Reported measurements

SiC (P63mc, 6H, at above 2500 C, for Y) was studied experimentally, and its solid solubility equals 9.5e+15 per cm³.
Si (for In, 1373 K) was studied experimentally, and its solid solubility equals 4e+18 per cm³.
SiC (maximum, doped during sublimation growth, for Cu) was studied experimentally, and its solid solubility equals 1.2e+17 per cm³.
Si (maximum, for Co) was studied experimentally, and its solid solubility equals 1e+16 per cm³.
CdTe (maximum, at maximal Cd pressure, for Au, 1220 K) was studied experimentally, and its solid solubility equals 1.2e+18 per cm³.
Si (some tabulated values extrapolated from lower temperatures, for Ni, 1473 K) was studied experimentally, and its solid solubility equals 6e+17 per cm³.
As measured, WSi2 (film, for As, 1273 K) is found to have a solid solubility of 1.6e+19 per cm³.
As measured, SiC (solubility limit, for B) is found to have a solid solubility of 2.5e+20 per cm³.
As measured, Ge (maximum, for Al, 973 K) is found to have a solid solubility of 4.3e+20 per cm³.
Ge (maximum, for Au, 1158 K) was studied experimentally, and its solid solubility equals 4.1e+16 per cm³.
As measured, Si (maximum, for Cu) is found to have a solid solubility of 2e+18 per cm³.
SiC (P63mc, (0001) face, 6H, carbon face, for Al, 2273 K) was studied experimentally, and its solid solubility equals 9e+19 per cm³.
As measured, Si (maximum, for B) is found to have a solid solubility of 2e+20 per cm³.
Si (approximate, for P, 1173 K) was studied experimentally, and its solid solubility equals 7e+20 per cm³.
As measured, Si (substitutional, at the melting point, approximate, for C) is found to have a solid solubility of 4e+17 per cm³.
InAs (co-doped, Zn/S = 1:1, for Zn+S, 1173 K) was studied experimentally, and its solid solubility equals 2.2e+21 per cm³.
As measured, GaAs (for Au, 1108 K) is found to have a solid solubility of 1.5e+17 per cm³.
Si (doped with 5e18 cm-3 P, for Mn, 973 K) was studied experimentally, and its solid solubility equals 1.1e+13 per cm³.
As measured, InAs (co-doped, Zn/S = 3:1, for Zn+S, 973 K) is found to have a solid solubility of 2e+20 per cm³.
As measured, Ge (maximum, for Fe) is found to have a solid solubility of 1.5e+15 per cm³.
Si (electrically active limit, from carrier concentration, for As, 973 K) was studied experimentally, and its solid solubility equals 1.1e+20 per cm³.
As measured, Si (maximum, for Ga) is found to have a solid solubility of 4e+19 per cm³.
As measured, Si (some tabulated values extrapolated from lower temperatures, for Cu, 1473 K) is found to have a solid solubility of 1e+18 per cm³.
Ge (maximum, for Te, 1113 K) was studied experimentally, and its solid solubility equals 6.3e+18 per cm³.
As measured, Si (intrinsic conductivity at the diffusion temperature, for Mn, 1173 K) is found to have a solid solubility of 6.8e+13 per cm³.
As measured, CdTe (maximum, near-maximum Cd vapour pressure, for Cu, 973 K) is found to have a solid solubility of 1e+20 per cm³.
WSi2 (film, for P, 1273 K) was studied experimentally, and its solid solubility equals 6e+19 per cm³.
As measured, Si (old ASTM calibration, for O, 1373 K) is found to have a solid solubility of 5.2e+17 per cm³.
As measured, GaAs (maximum, along GaAs-Zn3As2 section, at eutectic temperature, for Zn, 1205 K) is found to have a solid solubility of 5.5e+20 per cm³.
As measured, SiC (maximum, for N) is found to have a solid solubility of 2e+20 per cm³.
Si (for B, 1683 K) was studied experimentally, and its solid solubility equals 8e+20 per cm³.
GaAs (LPE-grown, p-type, for Si, 1023 to 1129 K) was studied experimentally, and its solid solubility equals 6e+18 per cm³.